Measured properties

compound, source, unit cell
"BaFe12O19 (P63/mmc, magnetoplumbite, along a, 298 K)", experimental, a = 5.89 Å
"Ag3AsO4 (H2_1, 380 K)", experimental, a = 6.14 Å
"NiU2O6 (P321, hexagonal)", experimental, "a = 9.02 Å, c = 5.01 Å"
"(NH4)2PbCl6 (Fm-3m, K2PtCl6 type)", experimental, a = 10.14 Å
LiCdCoF6, experimental, "a = 5.09 Å, c = 9.52 Å"
Se (α-monoclinic), experimental, "a = 9.05 Å, b = 9.05 Å, c = 11.61 Å"
HgTe (293 K), experimental, a = 6.46 Å
"CoGa3 (CoGa3 type, tP16)", experimental, "a = 6.26 Å, c = 6.48 Å"